[measured] Cu2O: electronic permittivity = 6.5
[measured] AlAs (F-43m, zinc-blende): electronic permittivity = 8.2
[measured] In2O3: electronic permittivity = 4
[measured] SrO: electronic permittivity = 3.3
[measured] ZnSe (cubic): electronic permittivity = 5.9
[measured] C (Fd-3m, diamond): electronic permittivity = 5.8
[measured] NaCl (Fm-3m, NaCl type): electronic permittivity = 2.3
[measured] GaP (cubic): electronic permittivity = 9.1
[measured] CuBr (F-43m): electronic permittivity = 4.1
[measured] Sb2Te3 (along c): electronic permittivity = 32
[measured] NaCl (squared refractive index extrapolated from visible to infinite wavelength): electronic permittivity = 2.3
[measured] AlP (F-43m, zincblende, 300 K): electronic permittivity = 7.6
[measured] SiO2 (quartz, optical frequencies, in the basal plane): electronic permittivity = 2.4
[measured] KCl: electronic permittivity = 2.2
[measured] InP (F-43m, zincblende, 77 K): electronic permittivity = 9.3
[measured] RbF (square of refractive index, labelled sodium D line): electronic permittivity = 1.9
[measured] ZnO (P63mc, film, wurtzite, from Sellmeier fit to measured index, along c): electronic permittivity = 3.7
[measured] CaO (square of refractive index): electronic permittivity = 3.4
[measured] GaSb (F-43m, zincblende, 4 K): electronic permittivity = 14
[measured] CdGeAs2 (I-42d, chalcopyrite, in the basal plane): electronic permittivity = 12
[measured] AgGaSe2 (in the basal plane): electronic permittivity = 6.8
[measured] AgCl: electronic permittivity = 4
[measured] AlSb (300 K): electronic permittivity = 10
[measured] LiNbO3 (along a, 298 K): electronic permittivity = 5